SnS2 (298 K) | measured | formation enthalpy -167.4 kJ/mol
WI2 (amorphous) | measured | formation enthalpy -4.9 kJ/mol
MnO2 (Braunstein, 298 K) | measured | formation enthalpy -520 kJ/mol
Hg2(N3)2 (298 K) | measured | formation enthalpy 592 kJ/mol
SrBr2 (298 K) | measured | formation enthalpy -717.6 kJ/mol
Ag2Se (orthorhombic, 298 K) | measured | formation enthalpy -43.5 kJ/mol
HgI2 (coccinite, 298.15 K) | measured | formation enthalpy -105.4 kJ/mol
Ni(NO3)2(H2O)6 (triclinic, 298 K) | measured | formation enthalpy -2215 kJ/mol
Pt0.5Ni0.5 (solid solution, from solid Pt and Ni, 298 K) | measured | formation enthalpy -9.264 kJ/mol
Na2SiO3 (298 K) | measured | formation enthalpy -1556.7 kJ/mol
Ca3N2 (298 K) | measured | formation enthalpy -431 kJ/mol
CaS | measured | formation enthalpy -460.5 kJ/mol
Ca(OH)2 (298 K) | measured | formation enthalpy -987 kJ/mol
TiO2 (Pbca, brookite, 298 K) | measured | formation enthalpy -941.8 kJ/mol
KReO4 | measured | formation enthalpy -1105 kJ/mol
Re2O7 (orthorhombic, 298 K) | measured | formation enthalpy -1263 kJ/mol
ZnSO4 (orthorhombic) | measured | formation enthalpy -980 kJ/mol
PbSO4 (298 K) | measured | formation enthalpy -917.5 kJ/mol
Hg2WO4 (298 K) | measured | formation enthalpy -958 kJ/mol
CoBr2(H2O)6 (298 K) | measured | formation enthalpy -2020 kJ/mol
OsO4 (white, 298 K) | measured | formation enthalpy -385.76 kJ/mol
ZnS (P63mc, wurtzite, 298 K) | measured | formation enthalpy -192.6 kJ/mol
Na2HfCl6 (298 K) | measured | formation enthalpy -1857 kJ/mol
CdS (P63mc, greenockite, 298 K) | measured | formation enthalpy -152.11 kJ/mol